La2PbSe4 is a semiconductor with a gap of approximately 1.26 eV. It takes 2.69 eV to lift an electron across the gap of PbVO2(SeO3)F.